Measured properties

P (black phosphorus, cyclotron mass, field perpendicular to ac plane, 1.3-3.2 meV) by measurement -> electron mass 0.29 m_e
CdTe (polaron mass, at resonance energy 1.28 meV) by measurement -> electron mass 0.096 m_e